Laboratory data

- PrCo12B6 (R-3m, SrNi12B6 type, 298 K): unit cell (measured) a = 9.502 Å
- Al4Ba (I4/mmm, tetragonal): unit cell (measured) a = 4.53 Å
- Y2Fe17N3: unit cell (measured) a = 8.65 Å, c = 8.44 Å
- Sn (α, cF8, stable below 18 °C): unit cell (measured) a = 6.489 Å